Experimental results

## Be (polycrystal)
Measured results
shear modulus: 136 GPa

## Ti (polycrystal, commercially pure)
Measured results
shear modulus: 40 GPa

## CdTe (F-43m, zincblende, isotropic polycrystal average)
Measured results
shear modulus: 15.3 GPa

## SiO2 (amorphous, fused silica)
Measured results
shear modulus: 32 GPa

## CsBr (polycrystal, Hill average computed from single-crystal elastic constants, 80 K)
Measured results
shear modulus: 10.4 GPa

## PbS (from measured sound speeds, 300 K)
Measured results
shear modulus: 27.4 GPa

## ZrO2 (1373 K)
Measured results
shear modulus: 66 GPa

## Fe2O3
Measured results
shear modulus: 91 GPa

## Re
Measured results
shear modulus: 178 GPa

## Al (Fm-3m, fcc, 99.996 mass% purity)
Measured results
shear modulus: 26.2 GPa

## U (Cmcm, A20)
Measured results
shear modulus: 70.61 GPa

## Mg (minimum over directions, in the basal plane)
Measured results
shear modulus: 16.7 GPa